Experimental results

Experiments find that FeSO4(H2O)4 (rozenite) has a monoclinic angle β of 90.3 °. Experiments find that NaAl2AlSi3O10(OH)2 (paragonite, 2M1 mica, monoclinic) has a monoclinic angle β of 95.17 °. Experiments find that Ag3Pb6Sb11S24 (ramdohrite) has a monoclinic angle β of 90.28 °. Experiments find that Al(UO2)2(PO4)2(OH)(H2O)8 (threadgoldite) has a monoclinic angle β of 110.71 °. Experiment gives Pr2WO6 a monoclinic angle β of 110.82 °. Experiments find that ZrI4 (monoclinic) has a monoclinic angle β of 103.2 °. Experiments find that NH2OH(HCl) has a monoclinic angle β of 114.14 °. Experiment gives Se (α, mP32, 298 K) a monoclinic angle β of 90.82 °. Experiments find that V(PO4)(H2O)2 has a monoclinic angle β of 91.23 °. Experiments find that AsS (realgar, 298 K) has a monoclinic angle β of 106.55 °. Experiments find that CeIr3B2 (ErIr3B2 type) has a monoclinic angle β of 90.8 °. Experiment gives KB3O3(OH)4(H2O) a monoclinic angle β of 104.44 °. Experiments find that NiK2(PO3)4 has a monoclinic angle β of 103.1 °. Experiments find that Na9Sb(Ge2Te6)2 (monoclinic) has a monoclinic angle β of 122.23 °. Experiments find that MnSO4(H2O) (szmikite) has a monoclinic angle β of 115.85 °. Experiments find that CuO has a monoclinic angle β of 99.47 °. Experiments find that Cu2GeSe3 (monoclinic) has a monoclinic angle β of 108.41 °. Experiments find that UO2(H2PO4)2(H2O)3 has a monoclinic angle β of 113.67 °. Experiments find that Li4Hf(S2O7)4 has a monoclinic angle β of 107.86 °. Experiment gives RbSb2F7 (monoclinic) a monoclinic angle β of 96.67 °. Experiment gives CsBa2SnS4Cl (α, monoclinic) a monoclinic angle β of 90.35 °. Experiments find that CdK2P2O7(H2O)4 has a monoclinic angle β of 118.29 °. Experiment gives NpF4 (ZrF4 type) a monoclinic angle β of 126.16 °. Experiments find that WV2O7 (monoclinic) has a monoclinic angle β of 90 °.